In the laboratory, URu2Si2 (tetragonal) shows a superconducting temperature of 1 K. In the laboratory, Bi (film, deposited on cold substrate) shows a superconducting temperature of 6 K. In the laboratory, FeSe (film, 3-layer film on SrTiO3, K-dosed to 0.11 electron/Fe, approximate gap-opening temperature) shows a superconducting temperature of 48 K. In the laboratory, Bi2Sr2CuO6 (oxygen content 6±δ) shows a superconducting temperature of 8.5 K.